Laboratory data

compound	hole mobility (lab-measured) [cm²/(V s)]
GaAs (relatively pure, 300 K)	400
Hg5Ga2Te8 (p-type, Hall, 300 K)	90
C (P63/mmc, graphite, in the basal plane, 298 K)	15000
Sb2Te3 (film, 2.7e+19 carriers per cm³, p-type, MBE-grown, annealed at 423 K)	32.13
S (Fddd, α)	10
SiC (P63mc, film, 1e+16 carriers per cm³, 6H, p-type epitaxial layer, in the basal plane, Hall, 300 K)	90
Si (low field, lightly doped, approximate, 298 K)	500
GaN	15
InP (low field, intrinsic or lightly doped, 300 K)	200
Hg0.7Cd0.3Te (film, 2e+15 carriers per cm³, p-type, P-doped, 200 C Hg-saturated anneal, Hall, 77 K)	328
AlN (P63mc, wurtzite, intrinsic or unintentionally doped, 300 K)	14
PbSe (Fm-3m, NaCl type, limited by polar optical scattering)	960
Si (adamantine, Hall, 300 K)	400
AlN (298 K)	14
GaAs (film, 6.5e+14 carriers per cm³, p-type, undoped epitaxial layer, 293 K)	440
Ge (intrinsic, drift, 298 K)	1800